Experimental results

Measurements on Cr0.991Ru0.009 yield a Néel temperature of 507 K. Measurements on Na3Ni2SbO6 (C2/m, polycrystal, approximate, susceptibility maximum at 0.1 T) yield a Néel temperature of 17 K. Measurements on BaFe2As2 (coincides with structural transition) yield a Néel temperature of 140 K. By experiment, one obtains for Cr0.72Fe0.28Sb2 a Néel temperature of 127 K. By experiment, one obtains for Mn0.33Cr0.67S a Néel temperature of 240 K. By experiment, one obtains for CePt2 (Fd-3m, MgCu2 type) a Néel temperature of 1.5 K. By experiment, one obtains for UPt3 (approximate, small-moment order, not seen in macroscopic probes) a Néel temperature of 6 K. Measurements on NaMnCl3 yield a Néel temperature of 6.5 K. By experiment, one obtains for UGeS a Néel temperature of 88 K. Measurements on Ca0.8La0.2MnO3 yield a Néel temperature of 165 K. By experiment, one obtains for ErFe3(BO3)4 a Néel temperature of 38 K. By experiment, one obtains for TbMnO3 (distorted perovskite, paramagnetic to incommensurate sinusoidal antiferromagnetic) a Néel temperature of 40 K. By experiment, one obtains for Fe0.6Zn0.4F2 (substrate with Fe overlayer) a Néel temperature of 46.9 K. Measurements on Na2Rb0.3Cs0.7C60 (polymer, approximate, onset of antiferromagnetic resonance, assignment tentative) yield a Néel temperature of 15 K. Measurements on Bi2Fe4O9 (Pbam, ceramic) yield a Néel temperature of 250 K. Measurements on Tm (antiferromagnetic (helical or modulated) to paramagnetic transition) yield a Néel temperature of 60 K. By experiment, one obtains for ErMnO3 (hexagonal, Mn3+ moment ordering) a Néel temperature of 79 K. Measurements on Dy (to basal plane spiral) yield a Néel temperature of 176 K. Measurements on UC0.075N0.925 (Fm-3m, NaCl type) yield a Néel temperature of 36 K. Measurements on Cr0.94Rh0.06 yield a Néel temperature of 560 K. By experiment, one obtains for Ce (β) a Néel temperature of 12.5 K. Measurements on Fe0.21Mn2.76Pt1.03 yield a Néel temperature of 455 K. Measurements on La2CuO4.03 (nearly stoichiometric AF phase in phase-separated crystal, overall oxygen excess about 0.03) yield a Néel temperature of 245 K. By experiment, one obtains for YMnO3 (hexagonal, approximate) a Néel temperature of 74 K.